Reported measurements

composition	hole mobility (measured) [cm²/(V s)]
GaAs (chromium-compensated)	165
Si (high-purity p-type, before irradiation, Hall, 300 K)	400
PtSb2 (Pa-3, pyrite, p-type, Rh-doped, R_H = 1.17 cm3/As, Hall, 4.2 K)	1830
Te (heavy-mass holes, 300 K)	700
GaSb (purest available material, drift, 300 K)	680
Ge (77 K)	55000
PbS (p-type, 300 K)	610
GaSb (F-43m, zincblende, intrinsic, 300 K)	1000
Ge (Fd-3m, diamond, near-intrinsic, drift, 77 K)	42000
GaSb (approximate value, 300 K)	1400
Ba8.00Ga15.89Cu0.003Sn30.11 (I-43m, 1.8e+20 carriers per cm³, type-VIII clathrate, p-type, Hall, 300 K)	3.1
C (diamond, 298 K)	1400